compound & method & resistivity [μΩ cm] \\
\hline
Co (1200 K) & experiment & 70.5 \\
Sn (printed as conductivity, 273 K) & experiment & 10.6 \\
Th (298 K) & experiment & 13.08 \\
Au (350 K) & experiment & 2.685 \\
Pt (1200 K) & experiment & 40.89 \\
Fe (Im-3m, bcc, high-purity iron, 293 K) & experiment & 10.1 \\
Cu (commercial purity, electrolytic (ETP), 298 K) & experiment & 1.7 \\
Os (residual resistivity subtracted, 80 K) & experiment & 1.1 \\
Cu0.046Ni0.954 (5 wt% Cu, 400 K) & experiment & 18.78 \\
Mo (polycrystal, 900 K) & experiment & 21.2 \\
Sn (white tin, electrical conductivity) & experiment & 11 \\
Ni (printed as electrical conductivity, 293 K) & experiment & 6.9 \\
TiN (face-centred cubic) & experiment & 11.1 \\
Mo0.886Re0.114 (293 K) & experiment & 12.2 \\
La (293 K) & experiment & 57.1 \\
Fe (purified iron, 0.05% impurities) & experiment & 10 \\